Measured properties

formula, source, diffusion prefactor D0 [cm²/s]
"SiO2 (amorphous, film, Ga2O3 source, for Ga)", measured, 100000
"SiO2 (amorphous, film, for H2O)", measured, 1e-06
"Fe (dilute, for Cu, 1184 to 1665 K)", measured, 4.2
"Fe0.82V0.18 (polycrystal, paramagnetic, for Fe, 1153 to 1473 K)", measured, 7
"Ag (low-temperature term of two-exponential fit, for Ag, 594 to 1228 K)", measured, 0.046
"Pd (fcc, for D, 218 to 333 K)", measured, 0.0017
"Mg (P63/mmc, hcp, for Sn, 748 to 903 K)", measured, 4.8
"KCl (for Tl, 823 to 1003 K)", measured, 2
"Cu (Fm-3m, fcc, for H)", measured, 0.011
"Ge (for In, 783 to 1153 K)", measured, 10
"Ni (low-energy term of two-exponential fit, for Ni, 879 to 1673 K)", measured, 0.85
"Fe (Fm-3m, γ (fcc), dilute, for H, 1173 to 1673 K)", measured, 0.011
"Xe (solid, for Xe, 121 to 158 K)", measured, 7.3
"Nb0.05Zr0.90Mo0.05 (polycrystal, for Nb, 1473 to 1773 K)", measured, 0.31
"KAl11O17 (β-alumina, for K, in the basal plane, 473 to 673 K)", measured, 7.8e-05
"Mn0.01Zr0.99 (polycrystal, for Zr, 1173 to 1473 K)", measured, 0.00012